Experimental results

Sm6Ge2.5S14 (hexagonal, calculated from X-ray cell) by measurement -> density 5.1 g/cm³
CdS (Ag-activated scintillator) by measurement -> density 4.8 g/cm³
NaNO3 (soda niter) by measurement -> density 2.3 g/cm³
TiC (face-centred cubic) by measurement -> density 5 g/cm³
H2O (P41212, ice III, 110 K) by measurement -> density 1.1 g/cm³
Cu2GeTe3 (diamond type) by measurement -> density 6.1 g/cm³
Cu0.935Ni0.065 by measurement -> density 8.9 g/cm³
Cu1.79S (digenite, cubic, deformed fluorite, Cu-rich side, 298 K) by measurement -> density 5.6 g/cm³
Fe (given as specific gravity) by measurement -> density 7.9 g/cm³
PdPS (Pbcn, from lattice constants) by measurement -> density 5.2 g/cm³
KAlSi2O6 (low leucite, tetragonal) by measurement -> density 2.5 g/cm³
Mo6S8 (R-3, X-ray density from lattice parameters) by measurement -> density 5.2 g/cm³